Laboratory data

Q: What linear thermal expansion coefficient has been measured for YAlO3 (orthorhombic, along c)?
A: 10.8 10⁻⁶/K.

Q: What linear thermal expansion coefficient has been measured for Ag0.964Sb0.036 (well-annealed alloy, 4 wt% Sb, provisional, 293 K)?
A: 20.2 10⁻⁶/K.

Q: What linear thermal expansion coefficient has been measured for Ga2Se3 (β)?
A: 10.2 10⁻⁶/K.

Task: give the experimental result for Ti (polycrystal, commercial purity, grade 1).
Answer: linear thermal expansion coefficient 8.8 10⁻⁶/K

Q: What linear thermal expansion coefficient has been measured for Zr (Hf content below 0.01%, along c, 473 K)?
A: 8.923 10⁻⁶/K.

Task: give the experimental result for ZrN (Fm-3m, B1 (NaCl)).
Answer: linear thermal expansion coefficient 7.2 10⁻⁶/K

Task: give the experimental result for Bi2Te3 (along c, 100 K).
Answer: linear thermal expansion coefficient 18 10⁻⁶/K

Task: give the experimental result for Tl (average over crystal axes, 300 K).
Answer: linear thermal expansion coefficient 29.6 10⁻⁶/K

Task: give the experimental result for Ga (orthorhombic, along b).
Answer: linear thermal expansion coefficient 11.3 10⁻⁶/K

Q: What linear thermal expansion coefficient has been measured for Zr0.942Y0.058O1.971 (ceramic, zirconia with 3 mol% Y2O3, 298 K)?
A: 9.6 10⁻⁶/K.

Q: What linear thermal expansion coefficient has been measured for Nb (10 K)?
A: 0.044 10⁻⁶/K.

Q: What linear thermal expansion coefficient has been measured for RbBr (cubic, temperature range uncertain)?
A: 40.7 10⁻⁶/K.

Task: give the experimental result for Sb (290 to 373 K).
Answer: linear thermal expansion coefficient 10.88 10⁻⁶/K

Task: give the experimental result for TaC (Fm-3m, NaCl type, nominal 20-1000 C mean, from bond distances, 293 to 1273 K).
Answer: linear thermal expansion coefficient 7 10⁻⁶/K

Task: give the experimental result for Co (298 K).
Answer: linear thermal expansion coefficient 12.1 10⁻⁶/K

Task: give the experimental result for Se (hexagonal (gray)).
Answer: linear thermal expansion coefficient 36.9 10⁻⁶/K

Q: What linear thermal expansion coefficient has been measured for KCl?
A: 34 10⁻⁶/K.

Q: What linear thermal expansion coefficient has been measured for Ti3AlC2 (polycrystal, 312 MAX phase)?
A: 9 10⁻⁶/K.

Q: What linear thermal expansion coefficient has been measured for GaN (along a, 703 K)?
A: 6.2 10⁻⁶/K.

Q: What linear thermal expansion coefficient has been measured for Al (typical value, moderate temperatures)?
A: 25.2 10⁻⁶/K.

Q: What linear thermal expansion coefficient has been measured for Ba3B6O12 (hexagonal, along c)?
A: 33.3 10⁻⁶/K.

Q: What linear thermal expansion coefficient has been measured for PbS (film, nanostructured film, approximate, on cooling, 293 to 423 K)?
A: 40 10⁻⁶/K.

Q: What linear thermal expansion coefficient has been measured for AlN (ceramic, technical ceramic, >97% AlN, 298 to 1273 K)?
A: 5.1 10⁻⁶/K.

Task: give the experimental result for MgO (cubic, 293 to 1073 K).
Answer: linear thermal expansion coefficient 13.5 10⁻⁶/K